{"formula": "Fe9S10 (at 546 nm, pyrrhotite, hexagonal, in the basal plane)", "source": "measured", "reflectance [%]": 34}